Experimental results

formula, source, formation enthalpy [kJ/mol]
Na2SiO3(H2O)9 (298 K), measured, -4200
ReO3 (298 K), measured, -593
"Na2UO4 (α, 298.15 K)", measured, -1900
"NiAl2O4 (cubic, 298 K)", measured, -1940